Ce3PdIn11 is a metallic conductor, and has no bandgap.

With a bandgap of about 1.6 eV, palladium sulfide (PdS) is a semiconductor.

Pd3B is a metal (E_g = 0 eV).

Li2PbSiS4 has a wider bandgap (2.51 eV) than PbSb2S4 (1.13 eV).

What is the bandgap of Ag7PbP3S12? It is around 2.09 eV.